Values from experiment

VCl3 (bulk, weakly antiferromagnetic) | lab-measured | magnetic order antiferromagnetic